| formula | density [g/cm³], experimental |
|---|---|
| CaWO4 (tetragonal, 293 K) | 6.1 |
| KAlSi3O8 (microcline) | 2.5 |